Experimental results

| formula | reflectance [%], experimental |
|---|---|
| NiS2 (at 589 nm, vaesite) | 30.7 |
| UO2 (at 370 nm, uraninite, natural mineral, mean value, in air) | 16.4 |
| W (at 1239.8 nm) | 64.9 |
| Cr (film, at 200 nm) | 44.6 |